## NaAlSi3O8 (low albite, x2 parallel to b, x1 perpendicular to b and c)
Experimental results
elastic constant C34: -8.7 GPa